Experiments find that ZnO has a bulk modulus of 133 GPa.

Experiment gives CaO (Fm-3m, polycrystal, lime, adiabatic, 98% dense, 298 K) a bulk modulus of 105.9 GPa.

Experiment gives Al2O3 (corundum) a bulk modulus of 263 GPa.

Experiment gives NaBr (polycrystal, cubic, polycrystal average from single-crystal data, 293 K) a bulk modulus of 19 GPa.

Experiments find that MgF2 (TiO2 type) has a bulk modulus of 101 GPa.

Experiments find that RbCl (polycrystal, cubic, polycrystalline average calculated from single-crystal elastic data, 293 K) has a bulk modulus of 16 GPa.

Experiments find that Fe2SiO4 (fayalite (olivine), adiabatic, isotropic average from single-crystal moduli, 298 K) has a bulk modulus of 134 GPa.

Experiments find that Y (298 K) has a bulk modulus of 41 GPa.

Experiments find that Y (P63/mmc, hcp) has a bulk modulus of 40 GPa.

Experiments find that Be3Al2Si6O18 (beryl, isothermal) has a bulk modulus of 170 GPa.

Experiment gives UO2 (Fm-3m, fluorite) a bulk modulus of 210 GPa.

Experiment gives Pb0.9765Tl0.0235 (from single-crystal elastic constants, 77 K) a bulk modulus of 47.7 GPa.